Values from experiment

[lab-measured] C (graphite, activated chemisorption, for H2): heat of adsorption = 45 kcal/mol
[lab-measured] Cu2O (chemisorption, low coverage, surface pre-reduced in hydrogen, for H2, 298 K): heat of adsorption = 27 kcal/mol
[lab-measured] MnCl2 (zero surface coverage, for 3-chloropentane, 343 to 368 K): heat of adsorption = 11.3 kcal/mol
[lab-measured] Mn2O3 (chemisorption, low coverage, surface pre-reduced in hydrogen, for O2, 298 K): heat of adsorption = 22 kcal/mol
[lab-measured] W (desorption energy, dilute adlayer, for O): heat of adsorption = 147 kcal/mol
[lab-measured] Ta (zero-coverage limit, film or filament, for H2, 298 K): heat of adsorption = 45 kcal/mol
[lab-measured] W (film, evaporated film, for O2): heat of adsorption = 194 kcal/mol
[lab-measured] Ta (film, chemisorption, low coverage, for C2H4, 298 K): heat of adsorption = 138 kcal/mol